Values from experiment

By experiment, one obtains for Ge (light holes, 300 K) a hole mass of 0.042 m_e.
By experiment, one obtains for GaAs (F-43m, zincblende, conductivity, heavy holes, 300 K) a hole mass of 0.5 m_e.
By experiment, one obtains for CuI (F-43m, γ, zincblende) a hole mass of 1.4 m_e.
Measurements on HgTe (cubic) yield a hole mass of 0.6 m_e.
By experiment, one obtains for PbTe (300 K) a hole mass of 0.29 m_e.
By experiment, one obtains for Ge (Fd-3m, diamond, heavy holes) a hole mass of 0.4 m_e.
Measurements on PbSe (transverse, 0 K) yield a hole mass of 0.034 m_e.
By experiment, one obtains for GaP (mean value) a hole mass of 0.5 m_e.